Experimental results

NbH0.05 (body-centred cubic) | measured | unit cell a = 3.311 Å
NbGe0.15 (Pm-3n, A15, Nb-rich limit of Nb3Ge phase at 1600 C) | measured | unit cell a = 5.177 Å
U3Si5 (hexagonal) | measured | unit cell a = 3.843 Å, c = 4.069 Å
Y3Os4Ge13 (Pm-3n, Pr3Rh4Sn13 type) | measured | unit cell a = 8.985 Å
Pd2Hg5 (Mn2Hg5 type) | measured | unit cell a = 9.463 Å, c = 3.031 Å
YbNiB4 (YCrB4 type, 298 K) | measured | unit cell c = 3.412 Å
UGa2 (orthorhombic, 4.2 K) | measured | unit cell a = 4.19 Å, b = 7.287 Å, c = 4.011 Å
HgS (β) | measured | unit cell a = 5.851 Å
LaB6 (Pm-3m, CaB6 type) | measured | unit cell a = 4.157 Å
FeSb (hexagonal) | measured | unit cell a = 4.06 Å
GdSi2 (orthorhombic) | measured | unit cell b = 4.01 Å
SiO2 (P41212, α-cristobalite) | measured | unit cell a = 4.969 Å, c = 6.925 Å
PbHfO3 (orthorhombic, perovskite subcell) | measured | unit cell a = 4.136 Å, c = 4.099 Å
InI (orthorhombic) | measured | unit cell a = 4.91 Å, b = 12.76 Å, c = 4.75 Å
Nd2SnS5 (orthorhombic, La2SnS5 type) | measured | unit cell a = 11.15 Å, b = 7.78 Å, c = 3.93 Å
DyInAu (P-62m, powder, Fe2P type) | measured | unit cell c = 3.92 Å
Ca2YF7 (Fm-3m, fluorite type) | measured | unit cell a = 5.537 Å
Na2Ti2O3(Si2O6) (lorenzenite) | measured | unit cell a = 8.713 Å, b = 5.233 Å, c = 14.487 Å
FePt (P4/mmm, CuAu type (L1_0), face-centred tetragonal cell, c/a = 0.973) | measured | unit cell a = 3.87 Å
AlAsO4 (trigonal, 173 K) | measured | unit cell a = 5.022 Å, c = 11.215 Å
Na2Mo6Te6 (P63/m) | measured | unit cell a = 9.237 Å
CaHAsO4(H2O) (orthorhombic) | measured | unit cell a = 6.935 Å, b = 16.15 Å, c = 7.94 Å
Te(OH)6(Rb2H2P2O7)2 (P21/n setting) | measured | unit cell a = 7.652 Å, b = 21.76 Å, c = 6.674 Å
AgTbS2 (monoclinic AgYbS2 type) | measured | unit cell a = 7.7 Å, b = 7.7 Å, c = 12.12 Å
GeS (GeSe type, 298 K) | measured | unit cell b = 3.65 Å, c = 10.44 Å
NaInBP2O7(OH)3 (monoclinic) | measured | unit cell a = 10.368 Å, b = 8.52 Å, c = 9.415 Å
Ba6Ru2Na2V2O17 (P63/mmc, 12H) | measured | unit cell a = 5.851 Å, c = 29.624 Å
Er5Sb3 (β-Yb5S3 type) | measured | unit cell a = 11.662 Å, b = 9.136 Å, c = 8.007 Å
Cu3AsS4 | measured | unit cell c = 6.18 Å
NH4HSO4 (monoclinic, class m) | measured | unit cell a = 14.26 Å, b = 4.62 Å, c = 14.8 Å
Rb2MoO4 (Na2SO4(I) type, high-temperature hexagonal phase) | measured | unit cell a = 6.541 Å, c = 8.445 Å
BiVO4 (pucherite) | measured | unit cell a = 5.38 Å, b = 5.04 Å, c = 11.98 Å